Measured properties

Task: give the experimental result for Li0.5Fe2.5O4 (inverse spinel, disordered, along [100], 77 K).
Answer: saturation magnetostriction -42 10⁻⁶

Q: What saturation magnetostriction has been measured for CrO2 (P42/mnm, rutile)?
A: 5 10⁻⁶.

Task: give the experimental result for MnFe2O4 (along [111], 298 K).
Answer: saturation magnetostriction 10 10⁻⁶

Task: give the experimental result for Ni (polycrystal, annealed, 99.92% Ni).
Answer: saturation magnetostriction -33 10⁻⁶